formula & method & linear thermal expansion coefficient [10⁻⁶/K] \\
\hline
MgO (ceramic, 1500 K) & experiment & 16.2 \\
Zr (Im-3m, β (bcc)) & experiment & 9.7 \\
Si3N4 (ceramic, hot pressed, 300 to 1260 K) & experiment & 3.1 \\
Ir0.753Pt0.247 (polycrystal, 378 K) & experiment & 7.38 \\